Reported measurements

compound & method & core-level binding energy [eV] \\
\hline
CuO (film, Cu 2p, in inner corrosion film on steel, for Cu) & experiment & 933.75 \\
PbZrO3 (4f7/2, for Pb) & experiment & 138.5 \\
Dy (4d, for Dy) & experiment & 152.35 \\
SiO2 (α, Si 2p3/2, for Si) & experiment & 103.3 \\
Th (6p3/2, for Th) & experiment & 16.6 \\
Cs (4d3/2, for Cs) & experiment & 79 \\
Fe (3s, for Fe) & experiment & 92 \\
B4C (1s, for B) & experiment & 186 \\
K2SnF6 (Sn 3d5/2, referenced to internal oxide standard at 232.5 eV, for Sn) & experiment & 488.3 \\
In2O3 (film, cubic, 3d5/2, for In) & experiment & 444.4 \\
Si (1s, relative to valence band top, for Si) & experiment & 1839.1 \\
La2O3 (3d5/2 main line, relative to vacuum, for La) & experiment & 840.9 \\
Pm (4d3/2, for Pm) & experiment & 120 \\
Dy (4d, unresolved, for Dy) & experiment & 154 \\
Zn (2s, relative to Fermi level, for Zn) & experiment & 1196.2 \\
Tc (3p1/2, for Tc) & experiment & 447.6 \\